Reported measurements

Ru2MnSn | experimental | Curie-Weiss temperature -120 K
Cr3Se4 (C2/m) | experimental | Curie-Weiss temperature -60 K
ErCr4Al8 (I4/mmm, ThMn12 type) | experimental | Curie-Weiss temperature -4 K
YbNi2Sn (fit over 78-300 K) | experimental | Curie-Weiss temperature -38 K
NiSO4 (fit 91.7-250 K with temperature-independent term 425e-6 subtracted) | experimental | Curie-Weiss temperature -44 K
Er2Ir2O7 (Fd-3m, pyrochlore) | experimental | Curie-Weiss temperature -26 K
CaUF6 | experimental | Curie-Weiss temperature -101 K
GdVO3 (distorted perovskite, annealed sample) | experimental | Curie-Weiss temperature -40 K